Values from experiment

- Co3O4 (Fd-3m, spinel, per Co2+ ion, for Co): effective paramagnetic moment (lab-measured) 4.2 μB
- Cr0.938Co0.062 (Curie-Weiss fit after subtracting Cr matrix susceptibility, for Co, 340 to 595 K): effective paramagnetic moment (lab-measured) 2.9 μB
- Ce (powder, from chi*T at this temperature, for Ce, 195 K): effective paramagnetic moment (lab-measured) 2.23 μB
- Fe (α, Curie-Weiss fit 1100-1180 K, for Fe): effective paramagnetic moment (lab-measured) 3.13 μB
- NiAl2O4 (Fd-3m, spinel, quenched from 1473 K, for Ni): effective paramagnetic moment (lab-measured) 3.32 μB
- Ba2TbBiO6 (C2/m, polycrystal, monoclinic double perovskite, citrate pyrolysis sample, mixed Tb3+/Tb4+, for Tb): effective paramagnetic moment (lab-measured) 8.91 μB
- CoF2(H2O)4 (Curie-Weiss fit, for Co): effective paramagnetic moment (lab-measured) 5.2 μB
- Cr2O3 (for Cr, 400 to 485 K): effective paramagnetic moment (lab-measured) 3.63 μB
- ErAl3 (Pm-3m, β, for Er): effective paramagnetic moment (lab-measured) 9.87 μB
- Cs2MnCl4 (same above and below the 570 K structural transition, for Mn, 200 to 680 K): effective paramagnetic moment (lab-measured) 6.08 μB
- Ho0.95Y0.05Rh2Si2 (for Ho): effective paramagnetic moment (lab-measured) 10.6 μB
- DyBa2Cu3O6.28 (tetragonal, vacuum annealed, oxygen-deficient, for Dy): effective paramagnetic moment (lab-measured) 10.69 μB
- MnCl2(H2O)4 (monoclinic, for Mn): effective paramagnetic moment (lab-measured) 5.94 μB
- CeRu2Si2 (from data above 20 K, for Ce): effective paramagnetic moment (lab-measured) 2.27 μB
- Mn3TeO6 (R-3, Mg3TeO6 type, for Mn): effective paramagnetic moment (lab-measured) 5.74 μB
- Mn1.77Sn (P63/mmc, Ni2In type, for Mn): effective paramagnetic moment (lab-measured) 3.4 μB
- TmAl (for Tm): effective paramagnetic moment (lab-measured) 7.7 μB
- LaCrO3 (perovskite, for Cr): effective paramagnetic moment (lab-measured) 3.9 μB
- Mn2O3 (γ, for Mn): effective paramagnetic moment (lab-measured) 4.12 μB
- Nd2S3 (γ, for Nd, 298 K): effective paramagnetic moment (lab-measured) 3.44 μB
- UN (NaCl type, for U): effective paramagnetic moment (lab-measured) 3.1 μB
- Mn3Mo3C (η-carbide type, for Mn): effective paramagnetic moment (lab-measured) 0.98 μB
- Mn5Ga6 (for Mn, 763 to 973 K): effective paramagnetic moment (lab-measured) 4.03 μB
- CsTi(SO4)2(H2O)12 (for Ti, 300 K): effective paramagnetic moment (lab-measured) 1.8 μB